Reported measurements

GaAs (shallow acceptor, Ga site, for Cd) was studied experimentally, and its defect level above the valence band equals 0.035 eV.
Ge (hole trap, p-type Ge, apparent activation energy, for Ni-Li pair) was studied experimentally, and its defect level above the valence band equals 0.21 eV.
As measured, ZnSe (donor (0/+), substitutional on cation site, for Cr) is found to have a defect level above the valence band of 0.46 eV.
ZnTe (film, acceptor, Zn site, from e-A luminescence line with gap taken as 2.394 eV, for Ag, 4.5 K) was studied experimentally, and its defect level above the valence band equals 0.12 eV.
As measured, Ga2O3 (C2/m, film, β, acceptor, singly ionized, undoped p-type film, assignment tentative, for Ga vacancy) is found to have a defect level above the valence band of 1.1 eV.
As measured, Si (acceptor, for B) is found to have a defect level above the valence band of 0.044 eV.
As measured, Si (for interstitial Al-substitutional Al pair) is found to have a defect level above the valence band of 0.23 eV.
Ge (acceptor, for Be) was studied experimentally, and its defect level above the valence band equals 0.024 eV.
As measured, Ga2O3 (C2/m, film, β, deep acceptor, Zn on Ga site, Mg-Zn co-doped, for Zn) is found to have a defect level above the valence band of 0.79 eV.
As measured, C (Fd-3m, diamond, acceptor, activation energy, for B) is found to have a defect level above the valence band of 0.38 eV.
As measured, Si (electron-irradiated, boron-doped pulled crystal, for interstitial-oxygen complex, 21 K) is found to have a defect level above the valence band of 0.3 eV.
As measured, GaAs (acceptor, Ge on As site, for Ge) is found to have a defect level above the valence band of 0.04 eV.